Values from experiment

## BaOs4P12 (Im-3, filled skutterudite, bulk transition)
Measured results
superconducting temperature: 1.8 K

## YBa2(Cu0.97Ni0.03)4O8 (ceramic, 124 phase, resistive onset, nominal composition)
Measured results
superconducting temperature: 65 K

## MoN (MoN type)
Measured results
superconducting temperature: 14.8 K

## YBa2Cu3O6.89 (powder, orthorhombic Y123, ~99% orthorhombic phase)
Measured results
superconducting temperature: 92 K

## Li
Measured results
superconducting temperature: 0.0004 K

## Nb3Ge (film, non-equilibrium phase)
Measured results
superconducting temperature: 23 K

## LaMo6Se8 (Chevrel phase, rhombohedral)
Measured results
superconducting temperature: 11.4 K

## AuAl2 (mean over fixed-point devices)
Measured results
superconducting temperature: 0.1598 K

## GeTe (2.7e+21 carriers per cm³, Ag-doped)
Measured results
superconducting temperature: 0.21 K

## YBa2Cu3O7 (Pmmm, orthorhombic)
Measured results
superconducting temperature: 92 K

## Mo0.3U0.7 (γ-U)
Measured results
superconducting temperature: 1.84 K

## Nb0.666Zr0.334 (Nb-33 wt% Zr)
Measured results
superconducting temperature: 11.5 K

## PbTl0.17
Measured results
superconducting temperature: 6.73 K

## YBa2Cu2.75Ni0.25O7 (oxygen content 7-δ)
Measured results
superconducting temperature: 63 K

## Zr0.61Pd0.285O0.105 (Fd-3m, E9_3)
Measured results
superconducting temperature: 2.09 K

## Si (cubic, heavily boron-doped, above solubility limit)
Measured results
superconducting temperature: 0.35 K

## ZrP1.25Se0.75 (P4/nmm, PbFCl type)
Measured results
superconducting temperature: 6.31 K

## Th0.5Y0.5
Measured results
superconducting temperature: 1.25 K

## OsReY (P63/mmc, C14)
Measured results
superconducting temperature: 2 K

## Ba2Ti2Fe2As4O (approximate)
Measured results
superconducting temperature: 20 K

## Tl1.1Ba2Ca1.8Cu3.0O9.7 (tetragonal)
Measured results
superconducting temperature: 110 K

## SmO0.9F0.1FeAs
Measured results
superconducting temperature: 53.5 K

## YBa2Cu3O6.7
Measured results
superconducting temperature: 70 K

## Pb0.5Cu0.5SrLaCuO5 (P4/mmm, ceramic, (Pb/Cu)-1201, Meissner onset, annealed in nitrogen at 500 or 650 C, nominal Pb0.6Cu0.5)
Measured results
superconducting temperature: 36 K

## La1.84Sr0.16CuO4 (optimally doped, zero field)
Measured results
superconducting temperature: 38.5 K

## TlBa2Ca2Cu3O9
Measured results
superconducting temperature: 110 K

## PdSb
Measured results
superconducting temperature: 1.5 K

## FeSe (monolayer, single layer on SrTiO3(001), FeTe capped)
Measured results
superconducting temperature: 21 K

## NbN (Fm-3m, film, δ, B1 (NaCl), highest reported, reactively sputtered)
Measured results
superconducting temperature: 17.3 K

## Bi2Pt (zero magnetic field)
Measured results
superconducting temperature: 0.16 K

## U0.9755Th0.0245Be13 (zero field)
Measured results
superconducting temperature: 0.649 K

## Cu0.12Bi2Se3 (approximate, Cu-intercalated)
Measured results
superconducting temperature: 3.8 K